Reported measurements

In the laboratory, CrSi2 shows a band gap of 0.3 eV.
In the laboratory, Tl2SnSe3 shows a band gap of 1.3 eV.
According to lab measurements, SrTaO2N (tetragonal perovskite) has a band gap of 2.1 eV.
In the laboratory, CuInTe2 (direct, n-type, In-annealed, optical absorption, 300 K) shows a band gap of 1.0 eV.